Measured properties

composition & method & density [g/cm³] \\
\hline
Zn2(AsO4)(OH) (adamite) & experiment & 4.3 \\
NaBe(OH)Si3O7 (eudidymite, given as specific gravity) & experiment & 2.55 \\
Fe0.950Ni0.050 (α (bcc)) & experiment & 7.88 \\
Fe (473 K) & experiment & 7.8 \\
Ca1.4Sr0.3Al3.8Si8.3O24(H2O)13 (R-3m, chabazite, from X-ray cell) & experiment & 2.075 \\
MnAs (hexagonal) & experiment & 6.2 \\
AgCl (cerargyrite, given as specific gravity) & experiment & 5.5 \\
Ca5(PO4)3(OH) (hydroxyapatite, theoretical (fully dense) density) & experiment & 3.16 \\